Values from experiment

According to lab measurements, SrCl2 (298 K) has a standard entropy of 120 J/(mol K).
According to lab measurements, CsIO3 (cubic) has a standard entropy of 167 J/(mol K).
In the laboratory, As2O3 (clauderite, 298 K) shows a standard entropy of 117 J/(mol K).
In the laboratory, HgS (metacinnabar, 298 K) shows a standard entropy of 84 J/(mol K).
In the laboratory, ZrO2 (monoclinic, assuming zero entropy at 0 K, 298.15 K) shows a standard entropy of 50 J/(mol K).
According to lab measurements, AgBr (bromargyrite, 298 K) has a standard entropy of 107 J/(mol K).
In the laboratory, NaBF4 (298 K) shows a standard entropy of 145 J/(mol K).
In the laboratory, Co(IO3)2(H2O)2 (298 K) shows a standard entropy of 268 J/(mol K).
According to lab measurements, Ca(H2PO4)2(H2O) (298 K) has a standard entropy of 260 J/(mol K).
In the laboratory, InBr (298.15 K) shows a standard entropy of 113 J/(mol K).
According to lab measurements, Li (298.15 K) has a standard entropy of 29 J/(mol K).
In the laboratory, OsO4 (298 K) shows a standard entropy of 137 J/(mol K).
According to lab measurements, YCl3 (298 K) has a standard entropy of 137 J/(mol K).
According to lab measurements, AlO(OH) (boehmite, 298 K) has a standard entropy of 37 J/(mol K).
According to lab measurements, NiS (rhombohedral, 298 K) has a standard entropy of 53 J/(mol K).
In the laboratory, CuI (F-43m, zincblende) shows a standard entropy of 97 J/(mol K).
In the laboratory, Sn (grey, 298 K) shows a standard entropy of 44 J/(mol K).
In the laboratory, CaSnO3 (298 K) shows a standard entropy of 84 J/(mol K).
According to lab measurements, GeSe (298 K) has a standard entropy of 78 J/(mol K).
In the laboratory, Ag2CrO4 shows a standard entropy of 217 J/(mol K).
According to lab measurements, MgCr2O4 (spinel, normal spinel, includes magnetic entropy, 298 K) has a standard entropy of 118 J/(mol K).
According to lab measurements, MgF2 (P42/mnm, sellaite, 298 K) has a standard entropy of 57 J/(mol K).
According to lab measurements, SrO (cubic, 298 K) has a standard entropy of 56 J/(mol K).
According to lab measurements, Sb2O5 (298 K) has a standard entropy of 125 J/(mol K).
In the laboratory, InAs (cubic) shows a standard entropy of 76 J/(mol K).
According to lab measurements, Ba2Sn (298 K) has a standard entropy of 127 J/(mol K).
In the laboratory, BeCl2 (298 K) shows a standard entropy of 83 J/(mol K).
According to lab measurements, BeO (P63mc, bromellite, 298.15 K) has a standard entropy of 14 J/(mol K).
According to lab measurements, Sn (β (white), 298.15 K) has a standard entropy of 52 J/(mol K).
In the laboratory, Mg(OH)2 (brucite, 298 K) shows a standard entropy of 63 J/(mol K).
In the laboratory, Re (298 K) shows a standard entropy of 37 J/(mol K).
According to lab measurements, AgF(H2O)2 (298 K) has a standard entropy of 159 J/(mol K).